Reported measurements

## Si (below 5 K, 5 K)
Measured results
band gap: 1.2 eV

## Ga0.97In0.03As (direct; n-type, n = 1-4e17 cm-3, optical absorption, 77 K)
Measured results
band gap: 1.5 eV

## Si (indirect, 300 K)
Measured results
band gap: 1.1 eV

## PtAs2 (polycrystal, thermal gap, approximate, sintered sample, resistivity vs temperature)
Measured results
band gap: 0.5 eV

## ZnO (film, from solar cell spectral response edge)
Measured results
band gap: 3.2 eV

## Cs2Ag2SnS4 (orthorhombic)
Measured results
band gap: 2.7 eV

## CsTaGeS5 (triclinic)
Measured results
band gap: 2.0 eV

## CdSe (direct, 300 K)
Measured results
band gap: 1.7 eV

## Li2In2GeS6
Measured results
band gap: 3.5 eV

## NaI (direct)
Measured results
band gap: 5.9 eV

## AgInTe2 (I-42d, chalcopyrite, direct, 77 K)
Measured results
band gap: 1.0 eV

## Ga0.5In0.5P (film, CuPt-ordered, CuPt-type ordered, on 2° misoriented GaAs(100), photoreflectance, 298 K)
Measured results
band gap: 1.8 eV

## SiC (P63mc, 4H, approximate)
Measured results
band gap: 3.2 eV

## YVO4 (Eu-doped phosphor)
Measured results
band gap: 3.7 eV

## SiC (4H, 77 K)
Measured results
band gap: 3.3 eV

## ReSi1.75
Measured results
band gap: 0.1 eV

## MgO (Fm-3m, rock-salt)
Measured results
band gap: 7.9 eV

## CuIn0.78Ga0.22Se2 (listed with 7.7 K photoluminescence data)
Measured results
band gap: 1.2 eV

## Mg2Sn
Measured results
band gap: 0.2 eV

## AgBi2I7 (Fd-3m, film, cubic)
Measured results
band gap: 1.9 eV

## Bi2Te3 (optical absorption, 85 K)
Measured results
band gap: 0.2 eV

## TiS3
Measured results
band gap: 1.3 eV

## Ga2O3 (κ, orthorhombic)
Measured results
band gap: 4.9 eV

## In0.82Ga0.18As0.41P0.59 (film, direct, n-type epitaxial layer, optical absorption, 300 K)
Measured results
band gap: 1.1 eV